Pd3HgTe3 (temagamite, 25 g load) was studied experimentally, and its Vickers hardness equals 92 kgf/mm².
As measured, Nd3Ga5O12 (Ia-3d, (111) face, garnet) is found to have a Vickers hardness of 1300 kgf/mm².
WC was studied experimentally, and its Vickers hardness equals 2300 kgf/mm².
Mg24Dy5 (second-phase crystals in Mg alloy, 423 K) was studied experimentally, and its Vickers hardness equals 216 kgf/mm².